Reported measurements

Researchers measured Al6Si2O13 (mullite, 373 K) and found that its thermal conductivity is 4.94 W/(m K).

When Se (gray (trigonal), along c, 298 K) is measured, the thermal conductivity is 4.52 W/(m K).

Researchers measured Cu (film, electrodeposited, 300 K) and found that its thermal conductivity is 380 W/(m K).

When Pd (77 K) is measured, the thermal conductivity is 82 W/(m K).

When CaMgSi2O6 (C2/c, diopside) is measured, the thermal conductivity is 4.933 W/(m K).

When NaF (100 K) is measured, the thermal conductivity is 85 W/(m K).

When Si (Fd-3m, diamond, 125 K) is measured, the thermal conductivity is 598.6 W/(m K).

When Si3N4 (commercial packaging insulator) is measured, the thermal conductivity is 70 W/(m K).

Researchers measured AgBr (Fm-3m, 300 K) and found that its thermal conductivity is 0.93 W/(m K).

Researchers measured Ag0.809In0.142Cd0.049 (fcc, 573 K) and found that its thermal conductivity is 76.6 W/(m K).

When Cu (building-material table) is measured, the thermal conductivity is 372 W/(m K).

When Cs (Im-3m, bcc, 298 K) is measured, the thermal conductivity is 36 W/(m K).

Researchers measured Bi2S3 (Pnma, polycrystal, total, doped with 0.5 wt% SnCl4, 673 K) and found that its thermal conductivity is 0.67 W/(m K).

Researchers measured Ni (film, electroplated) and found that its thermal conductivity is 83.7 W/(m K).

When C (graphite, pyrolytic, in the basal plane, 1200 K) is measured, the thermal conductivity is 448.1 W/(m K).

When AlN (ceramic, 2% Y2O3 + 3% CaO sintering aid, sintered 5 GPa 1600 C) is measured, the thermal conductivity is 120.9 W/(m K).

When Na8Si46 (clathrate Si-46, almost constant with temperature) is measured, the thermal conductivity is 5 W/(m K).

When C (monolayer, graphene, CVD-grown, suspended over holes in gold-coated silicon nitride membrane, approximate, in the basal plane, 350 K) is measured, the thermal conductivity is 2500 W/(m K).

When Ni0.78Cr0.22 (composition converted from weight %, 473.15 K) is measured, the thermal conductivity is 15.584 W/(m K).

Researchers measured ThO2 (sample density 568.7 lbm/ft3, 1000 K) and found that its thermal conductivity is 3.67 W/(m K).

When Ti0.9Ta0.1S2 (3.7e+21 carriers per cm³, total, 300 K) is measured, the thermal conductivity is 1.2 W/(m K).

Researchers measured H2O (P63/mmc, ice Ih, 273.15 K) and found that its thermal conductivity is 2.256 W/(m K).

Researchers measured TiB2 (ceramic, hot-pressed at 1700 C, no additive, 1073 K) and found that its thermal conductivity is 67.3 W/(m K).

When UO2.11 (3.6% porosity, 1070 K) is measured, the thermal conductivity is 1.97 W/(m K).